Reported measurements

Q: What electron mobility has been measured for Ar (solid, low-field, 83 K)?
A: 1000 cm²/(V s).